Laboratory data

When Mn3CoN (perovskite) is measured, the magnetic order is antiferromagnetic.
Researchers measured Pt0.68Fe0.32 (ground state, becomes ferromagnetic above about 112 K) and found that its magnetic order is antiferromagnetic.
Researchers measured ZnFe2O4 (normal spinel, at low temperatures) and found that its magnetic order is antiferromagnetic.
When CoCl2 (R-3m, CdCl2 type) is measured, the magnetic order is antiferromagnetic.
When MnSb2O6 (stable phase, incommensurate chiral structure) is measured, the magnetic order is antiferromagnetic.
When YMn2Si2 (Mn sublattice) is measured, the magnetic order is antiferromagnetic.
When Ca2Fe2O5 (G-type) is measured, the magnetic order is antiferromagnetic.
Researchers measured Sr2FeReO6 (I4/m, double perovskite) and found that its magnetic order is ferrimagnetic.
Researchers measured YFeO3 (canted, weak ferromagnet) and found that its magnetic order is antiferromagnetic.
Researchers measured Fe9S10 (hexagonal pyrrhotite, below 200 C; ferrimagnetic above) and found that its magnetic order is antiferromagnetic.
When Ni53Mn25Al22 (10M martensite) is measured, the magnetic order is ferromagnetic.
When Tb (below 220 K; helical antiferromagnetic from 220 to 228 K) is measured, the magnetic order is ferromagnetic.
Researchers measured TiFe2 (P63/mmc, MgZn2 type, titanium-rich range, 33.3-35.2 at.% Ti; Fe on h sites orders) and found that its magnetic order is antiferromagnetic.
When Au2MnCu (B2) is measured, the magnetic order is antiferromagnetic.
Researchers measured DyVO4 and found that its magnetic order is antiferromagnetic.
Researchers measured Ni2SiO4 (Pnma, olivine, canted, k = (1/2,0,1/2)) and found that its magnetic order is antiferromagnetic.
Researchers measured LaMnO3 (Pnma, orthorhombic, A-type spin order) and found that its magnetic order is antiferromagnetic.
Researchers measured Fe3N (ε, hexagonal) and found that its magnetic order is ferromagnetic.
Researchers measured CrBr3 and found that its magnetic order is ferromagnetic.
When ZnCr2O4 is measured, the magnetic order is antiferromagnetic.
When HoNi2B2C (commensurate) is measured, the magnetic order is antiferromagnetic.
Researchers measured CaFeO3 (perovskite) and found that its magnetic order is antiferromagnetic.
When La0.7Ca0.15Sr0.15Mn0.95Ga0.05O3 (R-3c, polycrystal, rhombohedral perovskite) is measured, the magnetic order is ferromagnetic.
Researchers measured Er1.99Gd1.01Ga0.22Fe4.78O12 (Ia-3d, garnet) and found that its magnetic order is ferrimagnetic.
Researchers measured Ce4Pt12Sn25 and found that its magnetic order is antiferromagnetic.
Researchers measured Gd4.25Pr0.75Si3.2Sn0.8 (Pnma, polycrystal, Gd5Si4 type orthorhombic, observed just below Curie temperature; minor GdSi-type phase present) and found that its magnetic order is ferromagnetic.
Researchers measured Mn3ZnN (Pm-3m, cubic) and found that its magnetic order is antiferromagnetic.
When FeN (below 100 K) is measured, the magnetic order is antiferromagnetic.
Researchers measured LuMn0.5Fe0.5O3 (P63cm, powder, hexagonal) and found that its magnetic order is antiferromagnetic.
When VI3 (monolayer) is measured, the magnetic order is ferromagnetic.
Researchers measured TbCo3FeB (2 K) and found that its magnetic order is ferrimagnetic.
Researchers measured CeAu2Ge2 and found that its magnetic order is antiferromagnetic.